composition	thermal conductivity (measured) [W/(m K)]
Pd (Fm-3m, fcc)	75
Pt (80 K)	82
BeO (ceramic, α, ~99% BeO, 3.008 g/cm3, 293 K)	197
Ru (400 K)	115
Ti	24
CaCO3 (calcite, in the basal plane, 300 K)	3.5
Tb (in the basal plane, 150 K)	11
Ti1.008S2 (polycrystal, lattice part, textured polycrystal, along c, 660 K)	1.8
Ca4Gd(BO3)3O (undoped)	2
ZrC	21
Bi2Te3 (p-type, 291 K)	2
Al2O3 (ceramic, approximate, bulk density 3.89 g/cm3, 293 K)	33
AgBr (300 K)	0.93
Si3N4 (P63, β, along [001])	180
Ni (298 K)	91
Si0.7Ge0.3 (film, p-type, PECVD, polycrystalline, annealed at 650 C)	1.8
Be (polycrystal, vacuum hot-pressed, hot extruded, 478 K)	126
UO2 (Fm-3m, CaF2 type, 1273 K)	2.8
SiO2 (amorphous, fused silica, 300 K)	1.4
MgAl2O4 (ceramic, spinel, 298 K)	18
Mo2B5 (approximate value, 293 K)	50
B4C (ceramic, hot-pressed, 2-5% porosity, 1273 K)	12
Al2O3 (298 K)	35
HgI2 (α (red, tetragonal), along c, 300 K)	0.11
GdVO4 (along c, 121 K)	29
Ni0.78Cr0.22 (approximate value, 973 K)	23
Be2C (ceramic, hot-pressed or sintered, 293 to 697 K)	21
Ru (in the basal plane, 273 K)	110
Al2O3 (ceramic)	38
SiO2 (amorphous, silica glass, 500 K)	1.6
Al2O3 (ceramic, corundum, 99.5% alumina substrate)	31
SiO2 (quartz, in the basal plane, 620 K)	3.3